Laboratory data

## Ba0.9Ca0.1TiO3 (ceramic, tetragonal)
Lab-measured results
ferroelectric Curie temperature: 130 °C